Reported measurements

Experiments find that Co (ε (hexagonal)) has a unit cell of a = 2.507 Å, c = 4.069 Å.
Experiment gives AgPt3 (Pm-3m, AuCu3 I type (L1_2)) a unit cell of a = 3.9 Å.